Measured properties

- CdSe (298 K): standard entropy (measured) 80.3 J/(mol K)
- KReO4 (I41/a, 298 K): standard entropy (measured) 167.9 J/(mol K)
- SiO2 (amorphous, glass, 298 K): standard entropy (measured) 46.82 J/(mol K)
- Hf (298 K): standard entropy (measured) 43.6 J/(mol K)
- Th (fcc, 298 K): standard entropy (measured) 53.4 J/(mol K)
- NiFe2O4 (cubic): standard entropy (measured) 132 J/(mol K)
- AlI3 (298 K): standard entropy (measured) 196 J/(mol K)
- Cu3SbS4 (298 K): standard entropy (measured) 298 J/(mol K)
- Na2O (γ, 298.15 K): standard entropy (measured) 75.042 J/(mol K)
- WS2: standard entropy (measured) 71.1 J/(mol K)
- Mo (cubic, 298 K): standard entropy (measured) 29 J/(mol K)
- Al4C3 (298 K): standard entropy (measured) 89 J/(mol K)
- Fe3O4 (298.15 K): standard entropy (measured) 146.4 J/(mol K)
- Na2B4O7 (triclinic, 298 K): standard entropy (measured) 189.5 J/(mol K)
- NaAlSi2O6(H2O) (analcite, 298 K): standard entropy (measured) 234.3 J/(mol K)
- Hg2Br2 (298 K): standard entropy (measured) 218.7 J/(mol K)
- CsNO3 (298 K): standard entropy (measured) 155.23 J/(mol K)
- GeSe (orthorhombic, 298 K): standard entropy (measured) 78.2 J/(mol K)
- Fe3O4 (298 K): standard entropy (measured) 146 J/(mol K)
- SiO2 (alpha, 298 K): standard entropy (measured) 41.8 J/(mol K)
- TiCl3 (298 K): standard entropy (measured) 140 J/(mol K)
- SrO (cubic, 298 K): standard entropy (measured) 55.5 J/(mol K)
- Sr2TiO4 (298 K): standard entropy (measured) 159 J/(mol K)
- NH4NO3 (orthorhombic, 298 K): standard entropy (measured) 151.1 J/(mol K)
- MnF2 (298 K): standard entropy (measured) 92.3 J/(mol K)
- PbO2 (298.15 K): standard entropy (measured) 68.58 J/(mol K)
- Hg2Br2 (298 K): standard entropy (measured) 213 J/(mol K)
- ZnSO4 (298 K): standard entropy (measured) 111 J/(mol K)
- UO2SO4(H2O)3 (298 K): standard entropy (measured) 268 J/(mol K)
- Na4V2O7 (298 K): standard entropy (measured) 318 J/(mol K)
- Na2CO3 (298 K): standard entropy (measured) 130.8 J/(mol K)
- Sr(BrO3)2(H2O) (monoclinic): standard entropy (measured) 283 J/(mol K)